Laboratory data

By experiment, one obtains for Ge0.07GaN (P63mc, film, 5e+17 carriers per cm³, wurtzite, n-type, sputtered at 120 W, nominal composition, Hall, 298 K) an electron mobility of 11 cm²/(V s). By experiment, one obtains for Zn0.98Al0.02O (ceramic, 9.3e+19 carriers per cm³, wurtzite, nominal composition, c-axis textured ceramic, along c, Hall, 298 K) an electron mobility of 48 cm²/(V s). Measurements on Si (Hall, 500 K) yield an electron mobility of 400 cm²/(V s). Measurements on ZnO (approximate bulk value, hydrothermal sample, Hall, 60 K) yield an electron mobility of 300 cm²/(V s).